Experimental results

## ZnO (P63mc, film, 8.4e+17 carriers per cm³, wurtzite, N-doped p-type MOCVD film on sapphire, Hall)
Experimental results
hole mobility: 4.55 cm²/(V s)

## SiC (P63mc, 6H, acceptor doping 1e16 cm-3)
Experimental results
hole mobility: 90 cm²/(V s)

## InP (approximate value, 300 K)
Experimental results
hole mobility: 150 cm²/(V s)

## Cu2S (300 K)
Experimental results
hole mobility: 5 cm²/(V s)

## Te (approximate value, 300 K)
Experimental results
hole mobility: 560 cm²/(V s)

## GaAs (approximate, depends on doping and preparation)
Experimental results
hole mobility: 400 cm²/(V s)

## Si (film, 2e+20 carriers per cm³, polycrystalline film, boron-doped from B2H6 at 800-1200 °C, approximate value, Hall)
Experimental results
hole mobility: 20 cm²/(V s)

## SiC (P63mc, 4e+14 carriers per cm³, 6H, p-type, boron-doped, before irradiation, 298 K)
Experimental results
hole mobility: 53.6 cm²/(V s)

## IrSb3 (1.9e+19 carriers per cm³, skutterudite, 298 K)
Experimental results
hole mobility: 1150 cm²/(V s)

## Ga2O3 (C2/m, film, 1.6e+16 carriers per cm³, β, N-doped p-type, Hall, 298 K)
Experimental results
hole mobility: 23.6 cm²/(V s)

## Ge (Fd-3m, diamond, p-type, Hall, 298 K)
Experimental results
hole mobility: 1600 cm²/(V s)

## B4C (3.4e+20 carriers per cm³, p-type, pyrolytic, theoretical density, textured, Hall)
Experimental results
hole mobility: 0.13 cm²/(V s)

## ZnGeP2 (I-42d, 2.5e+14 carriers per cm³, chalcopyrite, Se-doped, p-type, Hall, 300 K)
Experimental results
hole mobility: 0.5 cm²/(V s)

## Cu2O (p-type, average magnitude, 300 K)
Experimental results
hole mobility: 50 cm²/(V s)

## CoAs3 (Im-3, 8e+17 carriers per cm³, skutterudite, p-type, 298 K)
Experimental results
hole mobility: 320 cm²/(V s)

## Sn (semiconducting form, 298 K)
Experimental results
hole mobility: 2400 cm²/(V s)